{"formula": "KCl (700 K)", "source": "measured", "elastic constant C12 [GPa]": 7.7}
{"formula": "Pb (fcc, adiabatic, 293 K)", "source": "measured", "elastic constant C12 [GPa]": 40.9}
{"formula": "FeSO4(H2O)7 (monoclinic, monoclinic, unique axis along z)", "source": "measured", "elastic constant C12 [GPa]": 17.4}
{"formula": "NaCl (298 K)", "source": "measured", "elastic constant C12 [GPa]": 12.25}
{"formula": "Al2O3 (α)", "source": "measured", "elastic constant C12 [GPa]": 163.6}
{"formula": "Al (Fm-3m, fcc, 298 K)", "source": "measured", "elastic constant C12 [GPa]": 60.7}
{"formula": "ZnO (hexagonal)", "source": "measured", "elastic constant C12 [GPa]": 121}
{"formula": "Li2GeO3 (293 K)", "source": "measured", "elastic constant C12 [GPa]": 36}
{"formula": "MnF2 (100 K)", "source": "measured", "elastic constant C12 [GPa]": 84.7}
{"formula": "Fe (Im-3m, bcc, extrapolated to 0 K, 0 K)", "source": "measured", "elastic constant C12 [GPa]": 146.5}
{"formula": "Be3Al2Si6O18 (P6/mcc, beryl, 298 K)", "source": "measured", "elastic constant C12 [GPa]": 128.9}
{"formula": "KCl (cubic, adiabatic, 298 K)", "source": "measured", "elastic constant C12 [GPa]": 6.9}